Laboratory data

- Yb (298.15 K): standard entropy (experimental) 60 J/(mol K)
- ZnSnP2: standard entropy (experimental) 139 J/(mol K)
- Hg2Br2 (I4/mmm, 298 K): standard entropy (experimental) 219 J/(mol K)
- AlBr3 (monoclinic, 298.15 K): standard entropy (experimental) 180 J/(mol K)
- CrB2 (hexagonal, 298 K): standard entropy (experimental) 33 J/(mol K)
- Pb (298 K): standard entropy (experimental) 65 J/(mol K)
- B3O3H3 (boroxin, 298 K): standard entropy (experimental) 167 J/(mol K)
- AlI3 (298 K): standard entropy (experimental) 200 J/(mol K)
- CaO (298.15 K): standard entropy (experimental) 38 J/(mol K)
- Y (298 K): standard entropy (experimental) 44 J/(mol K)
- As2O5 (298 K): standard entropy (experimental) 106 J/(mol K)
- V2O5 (298 K): standard entropy (experimental) 130 J/(mol K)